CeRh3 (Pm-3m, Cu3Au type) by measurement -> unit cell a = 4.02 Å
Ge8Mn5.33Pd10.66 (orthorhombic) by measurement -> unit cell a = 6.91 Å, b = 3.146 Å, c = 16.504 Å
TiAl (γ) by measurement -> unit cell a = 3.99 Å, c = 4.07 Å
Nd6MnGe2S14 (hexagonal) by measurement -> unit cell c = 5.76 Å
MnRh2O4 (Fd-3m, spinel) by measurement -> unit cell a = 8.613 Å
Cd(V2O)(PO4)2 by measurement -> unit cell a = 14.308 Å, b = 6.318 Å, c = 7.248 Å
HoCo2B2 (I4/mmm, ThCr2Si2 type) by measurement -> unit cell a = 3.552 Å, c = 9.251 Å
V3S (I-42m, α) by measurement -> unit cell a = 9.47 Å, c = 4.589 Å
Mg2SiO4 (powder, forsterite, 298 K) by measurement -> unit cell a = 4.747 Å, b = 10.18 Å, c = 5.977 Å
Sr3La(PO4)3 (I-43d, powder, eulytite) by measurement -> unit cell a = 10.192 Å
TbVO3 (orthorhombic perovskite, Pbnm, 298 K) by measurement -> unit cell a = 5.319 Å, b = 5.621 Å, c = 7.605 Å
PbFe3(AsO4)(SO4)(OH)6 (beudantite, trigonal) by measurement -> unit cell a = 7.315 Å, c = 17.035 Å
KDy2Fe4As4O2 (I4/mmm, 12442) by measurement -> unit cell a = 3.874 Å, c = 30.598 Å
Pt (face-centered cubic) by measurement -> unit cell a = 3.923 Å
KNaCaY2Si6O12(OH)10(H2O)4 (ashcroftine) by measurement -> unit cell a = 34.11 Å, c = 17.52 Å
ErFe10Si2 (I4/mmm, ThMn12 type) by measurement -> unit cell a = 8.386 Å, c = 4.743 Å